Reported measurements

When InAs (mean over directions, heavy holes) is measured, the hole mass is 0.41 m_e. When ZnO (P63mc, wurtzite, B valence band, in the basal plane) is measured, the hole mass is 0.59 m_e. Researchers measured Pb0.83Sn0.17Te (Fm-3m, 1e+20 carriers per cm³, NaCl type, susceptibility mass, p-type, Drude fit, 77 K) and found that its hole mass is 0.423 m_e. When Ge (magnetic field along [111], heavy holes) is measured, the hole mass is 0.36 m_e. When AgBr (polaron mass; one of two values from band anisotropy) is measured, the hole mass is 0.79 m_e. Researchers measured Pb0.784Sn0.216Te (8.5e+17 carriers per cm³, L-point valley, transverse to [111]; samples mainly p-type, transverse) and found that its hole mass is 0.0225 m_e. When ZnO (P63mc, wurtzite, 298 K) is measured, the hole mass is 0.45 m_e. When InAs (F-43m, zincblende, heavy holes) is measured, the hole mass is 0.37 m_e.